Laboratory data

formula, source, unit cell
"TlTmTe2 (R-3m, α-NaFeO2 type)", measured, "a = 4.43 Å, c = 24.25 Å"
"NaNbO3 (powder, R orthorhombic, Pbnm, 680 K)", measured, "a = 5.546 Å, b = 5.551 Å, c = 23.523 Å"
ZnHo6Si2S14 (hexagonal), measured, "a = 9.732 Å, c = 5.606 Å"
"Nb5Ge3 (I4/mcm, W5Si3 type, phase composition given as NbGe0.54)", measured, "a = 10.14 Å, c = 5.15 Å"
"NaCa2.5(AlO2)6(SiO2)10(H2O)14 (garronite, tetragonal)", measured, a = 10 Å
"Tl2PtCl6 (Fm-3m, K2PtCl6 type)", measured, a = 9.775 Å
"LaCo5 (P6/mmm, CaCu5 type)", measured, "a = 5.1 Å, c = 3.968 Å"
"SmH2 (Fm-3m, fluorite)", measured, a = 5.375 Å
Ce(OH)3 (hexagonal), measured, "a = 6.5 Å, c = 3.82 Å"
"ZnIn2S4 (R3m, hexagonal cell)", measured, "a = 3.85 Å, c = 37.06 Å"
"NOPtF6 (powder, cubic)", measured, a = 10.112 Å
Sr2GdMoO6 (rock-salt-ordered double perovskite), measured, "a = 5.819 Å, b = 5.862 Å, c = 8.249 Å"
LaNi0.74Sn2 (CeNiSi2 type), measured, "a = 4.52 Å, b = 17.79 Å, c = 4.51 Å"
"MgFe2O4 (Fd-3m, spinel)", measured, a = 8.34 Å
"KAl(NH2)4 (β, 298 K)", measured, "a = 11.37 Å, b = 8.85 Å, c = 6.146 Å"
"BeB12 (powder, tetragonal, filled boron-I type)", measured, "a = 8.8 Å, c = 5.08 Å"
In6Se7 (monoclinic), measured, "a = 9.43 Å, b = 4.063 Å, c = 18.378 Å"
Ag2Te (monoclinic), measured, b = 4.48 Å
KLa1.28Bi3.72S8, measured, "a = 16.652 Å, b = 4.071 Å, c = 21.589 Å"
Si2W (tI6), measured, a = 3.21 Å
Cu2ZnSnS4, measured, "a = 5.455 Å, c = 10.85 Å"
"Na4Al3Si9O24Cl (marialite, synthetic end member, tetragonal)", measured, "a = 12.075 Å, c = 7.516 Å"
"Cs2NaYF6 (Fm-3m, cubic elpasolite)", measured, a = 9.056 Å
TbCrO3 (orthorhombic), measured, b = 5.514 Å